According to lab measurements, Al(UO2)3(PO4)2(OH)3(H2O)5.5 (at 589 nm, mundite, greatest principal value) has a refractive index of 1.688. According to lab measurements, AgInSe2 (at 1600 nm, in the basal plane, 298 K) has a refractive index of 2.6992. In the laboratory, PbTiO3 (at 1152 nm, in the basal plane, 298 K) shows a refractive index of 2.5637. In the laboratory, SrF2 (at 10000 nm, cubic) shows a refractive index of 1.35.